Measurements on Ga2O3 (film, β, 2p, lower-energy peak of the doublet, film 3-4 nm thick, for Ga) yield a core-level binding energy of 1117.6 eV.
Measurements on Dy (4d5/2, for Dy) yield a core-level binding energy of 155 eV.
Measurements on (NH4)2TeO4 (3d5/2, for Te) yield a core-level binding energy of 576.7 eV.
By experiment, one obtains for Bi2O3 (film, 4f5/2, plasma-sprayed coating on wood, for Bi) a core-level binding energy of 164 eV.